| formula | monoclinic angle β [°], experimental |
|---|---|
| LaSc3(BO3)4 (monoclinic C2/c) | 105.42 |
| Na3HP2O7(H2O)9 | 113.8 |